Values from experiment

## TiB2 (298 to 1573 K)
Lab-measured results
linear thermal expansion coefficient: 8.1 10⁻⁶/K